Laboratory data

KAl2AlSi3O10(OH)2 (at 589 nm, muscovite, anisotropic crystal) by measurement -> refractive index 1.6
KH2PO4 (at 266 nm, along c, 298 K) by measurement -> refractive index 1.5099
Al3(PO4)2(OH)3(H2O)5 (at 589 nm, wavellite, single value) by measurement -> refractive index 1.54
C (Fd-3m, at 10000 nm, diamond) by measurement -> refractive index 2.3756
SiO2 (amorphous, at 589 nm, glass) by measurement -> refractive index 1.459
Fe2O3 (R-3c, at 686 nm, hematite, in the basal plane) by measurement -> refractive index 2.988
CeO2 (film, at 600 nm) by measurement -> refractive index 2.35
SiO2 (amorphous, film, at 632.8 nm, thermally grown at 1000 °C) by measurement -> refractive index 1.46
MgSiO3 (Pbca, at 589 nm, enstatite (orthorhombic), synthetic, least principal value) by measurement -> refractive index 1.65
Pb (at 630 nm) by measurement -> refractive index 1.97
BaAl2Si3O10(H2O)4 (at 589 nm, eddingtonite, least principal value) by measurement -> refractive index 1.541
Ca5(PO4)3(OH) (at 589 nm, apatite, along c) by measurement -> refractive index 1.647
Ca3Fe2(SiO4)3 (Ia-3d, at 589 nm, andradite, garnet, synthetic) by measurement -> refractive index 1.887
CaCO3 (at 2172 nm, in the basal plane) by measurement -> refractive index 1.621
Si (at 1070 nm, cubic) by measurement -> refractive index 3.52
Gd2O2S (ceramic, Pr, Ce-doped) by measurement -> refractive index 2.2
NaNH4SO4(H2O)2 (at 632.8 nm, lecontite, phase I, along a, 296 K) by measurement -> refractive index 1.4534
Be3Al2Si6O18 (at 589.3 nm, beryl, emerald) by measurement -> refractive index 1.58
Al2SiO5 (P-1, at 589 nm, kyanite, least principal value) by measurement -> refractive index 1.71
PbO (massicot) by measurement -> refractive index 2.5
Nd0.1Gd0.9Al3(BO3)4 (at 736.3 nm, in the basal plane) by measurement -> refractive index 1.7841
SiO2 (at 200 nm, quartz, read from a plotted curve, in the basal plane) by measurement -> refractive index 1.641
Na2Al2Si3O10(H2O)2 (at 589 nm, natrolite, greatest principal value) by measurement -> refractive index 1.4918
NaAlSi3O8 (at 589 nm, albite, birefringent, single value) by measurement -> refractive index 1.54
NaOH (at 589 nm, least principal value) by measurement -> refractive index 1.457
Mg(OH)2 (at 589 nm, along c) by measurement -> refractive index 1.58
CsBr (at 10600 nm) by measurement -> refractive index 1.663
BaTiO3 by measurement -> refractive index 2.4
BaAl2O4(H2O)6 (at 589 nm, least principal value) by measurement -> refractive index 1.535
AsS (at 589 nm, realgar, single value) by measurement -> refractive index 2.6
CaMg(CO3)2 (at 671 nm, dolomite, natural crystal, along c) by measurement -> refractive index 1.5075
Mn9(SiO4)4(OH)2 (at 589 nm, least principal value) by measurement -> refractive index 1.772